Researchers measured Th (4s1/2, for Th) and found that its core-level binding energy is 1330 eV.